formula, source, density [g/cm³]
"PbS (Fm-3m, galena)", experimental, 7.602
Sr6Ta2O11 (face-centered cubic), experimental, 5.93
"Bi0.95Gd0.05FeO3 (ceramic, X-ray density, nominal composition, minor impurity phases present)", experimental, 8.367
V3Si, experimental, 5.67